[experimental] Cu3N (Pm-3m, anti-ReO3 type): unit cell = a = 3.813 Å
[experimental] Ru3Sn7 (Im-3m, Ir3Sn7 type (D8f)): unit cell = a = 9.351 Å
[experimental] Ni(OH)2 (P-3m1, brucite type): unit cell = a = 3.117 Å
[experimental] Li (P63/mmc, hcp A3, formed on cooling to 78 K, 78 K): unit cell = a = 3.111 Å
[experimental] ErGeAl (DyGeAl type): unit cell = a = 4.101 Å, b = 10.34 Å, c = 5.84 Å
[experimental] LiReO3 (R3c, powder, LiNbO3 type): unit cell = a = 5.092 Å, c = 13.403 Å
[experimental] LaNi2B2C (I4/mmm, 298 K): unit cell = a = 3.801 Å
[experimental] Co0.79Ir0.21 (P63/mmc, film, hcp, c-axis oriented sputtered film, undoped): unit cell = c = 4.135 Å